Experimental results

Researchers measured Fe(NO3)2(H2O)6 and found that its melting point is 60.5 °C. When MnAl4 (incongruent) is measured, the melting point is 923 °C. Researchers measured Ca2Fe2O5 (Pnma, srebrodolskite) and found that its melting point is 1450 °C. When ZnCl2 is measured, the melting point is 331 °C. Researchers measured AmF3 (hexagonal) and found that its melting point is 1393 °C. Researchers measured Nb3B4 (rhombic) and found that its melting point is 2900 °C. When SrBr2 is measured, the melting point is 653 °C. Researchers measured Li23Sr6 (incongruent) and found that its melting point is 152 °C. Researchers measured Ag4P2O7 and found that its melting point is 585 °C. When OsF6 (bcc) is measured, the melting point is 33.2 °C. When Tl2Sn2S3 (monoclinic, incongruent) is measured, the melting point is 406 °C. Researchers measured SnBr2 and found that its melting point is 230 °C. When Ga2O3 (C2/m, β) is measured, the melting point is 1780 °C. When NpF6 is measured, the melting point is 55 °C. Researchers measured CaSiO3 (α) and found that its melting point is 1544 °C. When SeO2 (under pressure, sublimes at 1 atm) is measured, the melting point is 340 °C. When Fe0.95O is measured, the melting point is 1371 °C. When ErBa2Cu3O7 (incongruent (peritectic decomposition), in air, oxygen content nominal) is measured, the melting point is 980 °C. When CrSb (P63/mmc, NiAs type) is measured, the melting point is 1100 °C. When Sc6Sn5 (incongruent) is measured, the melting point is 1455 °C. When Cr (whiskers) is measured, the melting point is 1890 °C. When Ag2INO3 is measured, the melting point is 94 °C. When Pb2(SO4)O (C2/m, lanarkite) is measured, the melting point is 977 °C. Researchers measured Pb5Sb4S11 (incongruent) and found that its melting point is 640 °C. Researchers measured Ga and found that its melting point is 29.78 °C. Researchers measured TiC (Fm-3m) and found that its melting point is 3020 °C. When CF4 is measured, the melting point is -183.7 °C. Researchers measured Ca(NO3)2(H2O)4 (β) and found that its melting point is 39.7 °C. Researchers measured Cr3C2 and found that its melting point is 1830 °C. When V4Al23 (incongruent) is measured, the melting point is 736 °C. Researchers measured HgTl10Te6 (congruent) and found that its melting point is 423 °C. When ZrO2 (relative to alumina at 2042 C) is measured, the melting point is 2710 °C.